composition & method & thermal conductivity [W/(m K)] \\
\hline
Al2O3 (film, 300 nm film, in-plane, converted from thermal diffusivity, 298 K) & experiment & 4.5 \\
Al2O3 (ceramic, 99.5% pure alumina) & experiment & 30 \\
(Mg0.93Fe0.07)2SiO4 (forsterite, 298 K) & experiment & 5.125 \\
ZrC0.628 (293 K) & experiment & 8.2 \\
Cu8GeSe6 (323 to 673 K) & experiment & 0.3 \\
Eu (bcc, 298 K) & experiment & 13.9 \\
BeO (400 K) & experiment & 196 \\
SiO2 (amorphous, 273 K) & experiment & 1.12 \\
Y3Al5O12 (Ia-3d, garnet, Nd-doped, about 1 at.%, 293 K) & experiment & 10.7 \\
ThO2 (700 K) & experiment & 5.8 \\
NbC (555 K) & experiment & 31.7 \\
UO2 (1473 K) & experiment & 2.5 \\